## Cd (300 K)
Experimental results
heat capacity: 24 J/(mol K)

## Na2CO3(H2O)10 (298 K)
Experimental results
heat capacity: 536 J/(mol K)